{"formula": "Be3Al2Si6O18 (beryl)", "source": "experimental", "elastic constant C33 [GPa]": 257}
{"formula": "Al2O3 (trigonal, 298 K)", "source": "experimental", "elastic constant C33 [GPa]": 497}
{"formula": "Mg0.8Fe0.2SiO3 (orthorhombic pyroxene, 298 K)", "source": "experimental", "elastic constant C33 [GPa]": 215.7}
{"formula": "NaAl11O17 (beta alumina)", "source": "experimental", "elastic constant C33 [GPa]": 245}